Values from experiment

compound & method & standard entropy [cal/(mol K)] \\
\hline
Sn (α (grey tin)) & experiment & 11 \\
PbSO4 (BaSO4 type, 298 K) & experiment & 36 \\
NiSO4(H2O)6 (green form, 298 K) & experiment & 79 \\
ScCl3 (298 K) & experiment & 29 \\
Sm (298.15 K) & experiment & 17 \\
CeS (298 K) & experiment & 18 \\
Co (β, fcc, 298 K) & experiment & 7.3 \\
BiI (298 K) & experiment & 30 \\